Measured properties

SiC (ceramic, sintered, 298 K) | experimental | Young's modulus 400 GPa
TiC0.91 (preferred value, from single-crystal elastic constants) | experimental | Young's modulus 448 GPa
YBa2Cu3O7 | experimental | Young's modulus 116 GPa
Be (P63/mmc, hcp, in the basal plane) | experimental | Young's modulus 266 GPa
Cu (fcc) | experimental | Young's modulus 128 GPa
SiO2 (amorphous, film, dual ion beam sputtered) | experimental | Young's modulus 87 GPa
Cu (film, electroplated 500 nm film, aged in air, annealed 250 C, after CMP) | experimental | Young's modulus 144.04 GPa
Pt (polycrystal, annealed, 298 K) | experimental | Young's modulus 172 GPa
Sb (A7) | experimental | Young's modulus 78.5 GPa
Co0.4849Al0.5151 (Pm-3m, B2, 998 K) | experimental | Young's modulus 232 GPa
Fe (Im-3m, bcc, along [100], 298 K) | experimental | Young's modulus 131 GPa
C (polycrystal, graphite, HOPG, along a) | experimental | Young's modulus 1030 GPa
Al (wire) | experimental | Young's modulus 69 GPa
AlAs | experimental | Young's modulus 108 GPa
Nd | experimental | Young's modulus 41 GPa
Ag0.43Pb18Sb1.2Te20 (polycrystal, hot-pressed) | experimental | Young's modulus 57.92 GPa